When U (approximate, surface state affects value) is measured, the work function is 3.45 eV.